- K0.46Na0.46Ag0.08Nb0.92Ta0.08O3 (ceramic): piezoelectric coefficient d33 (experimental) 183 pC/N
- Pb(Mg0.3333Nb0.6667)0.7Ti0.3O3 (poled along plate thickness, (100) plate, along [100]): piezoelectric coefficient d33 (experimental) 1873 pC/N
- Pb(Ti0.48Zr0.52)O3 (ceramic, perovskite, tetragonal, poled): piezoelectric coefficient d33 (experimental) 223 pC/N
- PbZn0.3333Nb0.6667O3 (along [001], 298 K): piezoelectric coefficient d33 (experimental) 1100 pC/N
- Bi4Ti2.985(Cu0.3333Ta0.6667)0.015O12 (ceramic, 298 K): piezoelectric coefficient d33 (experimental) 34 pC/N
- Ba0.856Ca0.144Hf0.0832Ti0.9168O3 (ceramic, O-T phase boundary): piezoelectric coefficient d33 (experimental) 410 pC/N
- (K0.5Na0.5)0.94Ba0.06Nb0.94Zr0.003Ti0.057O3 (ceramic, Mn-doped): piezoelectric coefficient d33 (experimental) 234 pC/N
- K0.5Na0.5NbO3 (flux grown): piezoelectric coefficient d33 (experimental) 148 pC/N
- K0.485Na0.485Li0.03Nb0.80Ta0.20O3 (ceramic, tetragonal, untextured): piezoelectric coefficient d33 (experimental) 230 pC/N
- AgGaGe4Se10: piezoelectric coefficient d33 (experimental) 18 pC/N
- Pb0.55Bi0.45Ti0.55Sc0.225Fe0.225O3 (ceramic, perovskite): piezoelectric coefficient d33 (experimental) 298 pC/N
- BaTiO3 (ceramic, poled ceramic, highest value reached): piezoelectric coefficient d33 (experimental) 190 pC/N
- ZnO (hexagonal): piezoelectric coefficient d33 (experimental) 11.67 pC/N
- AlN (film): piezoelectric coefficient d33 (experimental) 5.5 pC/N
- Ba0.85Ca0.15Ti0.9Hf0.1O3 (ceramic, R-O-T phase boundary, 298 K): piezoelectric coefficient d33 (experimental) 540 pC/N
- PbZr0.6Ti0.4O3 (ceramic): piezoelectric coefficient d33 (experimental) 117 pC/N
- ZnO (P63mc, wurtzite, bulk): piezoelectric coefficient d33 (experimental) 12.3 pC/N
- PbNb2O6 (at ultrasonic frequency, 298 K): piezoelectric coefficient d33 (experimental) 85 pC/N
- (Bi0.5Na0.5)0.94Ba0.06TiO3 (ceramic, Ce-doped): piezoelectric coefficient d33 (experimental) 120 pC/N
- LiNbO3 (periodically poled): piezoelectric coefficient d33 (experimental) 13.2 pC/N
- Pb0.99Ca0.006Nb1.98Ti0.01O5.986 (ceramic, orthorhombic tungsten bronze, doped with 0.3 wt% CeO2, poled, 298 K): piezoelectric coefficient d33 (experimental) 75 pC/N
- K0.5Na0.5NbO3 (ceramic, perovskite, textured, F001 96%): piezoelectric coefficient d33 (experimental) 225 pC/N
- BaTiO3 (ceramic, polarized ceramic): piezoelectric coefficient d33 (experimental) 191 pC/N
- PbSc0.275Ta0.275Ti0.45O3 (ceramic, poled, near morphotropic phase boundary): piezoelectric coefficient d33 (experimental) 655 pC/N
- Ba0.95Ca0.05TiO3 (ceramic, poled, 97 wt% BaTiO3 - 3 wt% CaTiO3): piezoelectric coefficient d33 (experimental) 135 pC/N
- Ba0.85Ca0.15Ti0.90Zr0.10O3 (ceramic, perovskite, molten-salt powder, 94% dense, grains over 20 um): piezoelectric coefficient d33 (experimental) 604 pC/N
- Ba0.95Ca0.05Ti0.95Zr0.04Sn0.01O3 (ceramic, mixed orthorhombic and tetragonal): piezoelectric coefficient d33 (experimental) 322 pC/N
- Pb(Zn0.3333Nb0.6667)0.92Ti0.08O3 ([001]C-poled): piezoelectric coefficient d33 (experimental) 2890 pC/N
- Na0.5Bi4.5Ti4O15 (ceramic, bismuth layer-structured, poled ceramic, 298 K): piezoelectric coefficient d33 (experimental) 18 pC/N
- ZnO (hexagonal, 298 K): piezoelectric coefficient d33 (experimental) 12 pC/N
- Ba0.9Sr0.1TiO3 (film, inverse effect, film clamped on platinized Si): piezoelectric coefficient d33 (experimental) 23 pC/N
- Pb(Mg0.2367Nb0.4733Ti0.29)O3 (ceramic, doped with 2.5% Sm): piezoelectric coefficient d33 (experimental) 1510 pC/N